{"formula": "Pu (1.12 at% Mg, for Mg, 807 K)", "source": "experimental", "diffusion coefficient [cm²/s]": 4.97e-10}